Laboratory data

Experiment gives GaN (film, Mg-doped p-type, deuterated and reactivated at 850 C, Hall, 298 K) a hole mobility of 7.3 cm²/(V s).
Experiment gives Si (cubic, 300 K) a hole mobility of 400 cm²/(V s).
Experiment gives PbTe (Fm-3m, rock salt, 300 K) a hole mobility of 800 cm²/(V s).
Experiments find that Cu2O (film, p-type, RF sputtered, as-deposited, 8.3 nm grains, Hall) has a hole mobility of 0.65 cm²/(V s).
Experiment gives CoO (low oxygen pressure, Hall, 1480 to 1550 K) a hole mobility of 0.06 cm²/(V s).
Experiment gives GaAs (F-43m, zincblende, 300 K) a hole mobility of 330 cm²/(V s).
Experiments find that GaAs has a hole mobility of 350 cm²/(V s).
Experiments find that Ge (Fd-3m, cubic, light holes, 300 K) has a hole mobility of 14000 cm²/(V s).
Experiments find that ZnTe (undoped, 300 K) has a hole mobility of 100 cm²/(V s).
Experiments find that AgFeSe2 (298 K) has a hole mobility of 70 cm²/(V s).
Experiment gives Fe7S8 (pyrrhotite, natural crystal, Hall, 77 K) a hole mobility of 0.7 cm²/(V s).
Experiments find that GaAs0.96Bi0.04 (film, p-type, Be-doped) has a hole mobility of 200 cm²/(V s).
Experiment gives C (monolayer, graphene, CVD-grown, transferred to SiO2/Si, sheet hole density 1.84e14 cm-2, Hall, 298 K) a hole mobility of 98.6 cm²/(V s).
Experiment gives ZnSe (1e+17 carriers per cm³, cubic, p-type layer, P-ion implanted and annealed, Hall, 298 K) a hole mobility of 6 cm²/(V s).
Experiment gives Cu2FeSnSe4 (p-type, Hall, 100 K) a hole mobility of 5 cm²/(V s).
Experiments find that GaN (film, p-type, In-Mg codoped, MOCVD on sapphire, Hall, 298 K) has a hole mobility of 9.6 cm²/(V s).